Experimental results

## Ba0.8Bi0.1Na0.1TiO3 (ceramic)
Lab-measured results
piezoelectric coefficient d33: 56 pC/N

## ZnO (hexagonal (6mm))
Lab-measured results
piezoelectric coefficient d33: 11.67 pC/N

## Bi0.34Sc0.34Pb0.66Ti0.66O3 (ceramic, tetragonal perovskite)
Lab-measured results
piezoelectric coefficient d33: 260 pC/N

## LiGaO2 (orthorhombic, point group mm2)
Lab-measured results
piezoelectric coefficient d33: 8.6 pC/N